Laboratory data

formula & method & unit cell \\
\hline
AlN (P63mc, wurtzite) & experiment & a = 3.11 Å, c = 4.97 Å \\